According to lab measurements, Mg2SiO4 (olivine (forsterite)) has an elastic constant C22 of 198 GPa.

In the laboratory, Ga (orthorhombic) shows an elastic constant C22 of 90 GPa.

In the laboratory, KAlSi3O8 (microcline, 298 K) shows an elastic constant C22 of 171 GPa.

According to lab measurements, Ba2NaNb5O15 has an elastic constant C22 of 247 GPa.

In the laboratory, CaMgSi2O6 (diopside) shows an elastic constant C22 of 171 GPa.

According to lab measurements, CaMgSi2O6 (diopside) has an elastic constant C22 of 175 GPa.